Measured properties

compound	Young's modulus (experimental) [GPa]
SiC (film, CVD coating on graphite, mean of 5 samples, derived from coated and uncoated beam moduli)	325
Ti (polycrystal, commercial purity, grade 2, tensile, 300 K)	117